Table 6. Band gap of some solids
Material	$E_g$ (eV)
CePtSi	0
iron disilicide (FeSi2)	0.85